## InP (F-43m, zincblende, one of two shear modes, 300 K)
Measured results
transverse speed of sound: 3.103 km/s

## Mg0.85Fe0.15SiO3 (pyroxene, natural crystal, En85)
Measured results
transverse speed of sound: 4.76 km/s